## Mg
Experimental results
melting point: 655 °C

## Cu(ClO3)2(H2O)6
Experimental results
melting point: 65 °C

## CrI2 (monoclinic)
Experimental results
melting point: 868 °C

## LiSr3Br7 (incongruent)
Experimental results
melting point: 497 °C

## AlN (approximate)
Experimental results
melting point: 2800 °C

## VP
Experimental results
melting point: 1315 °C

## YbPO4
Experimental results
melting point: 2150 °C

## Al2O3 (α, corundum)
Experimental results
melting point: 2015 °C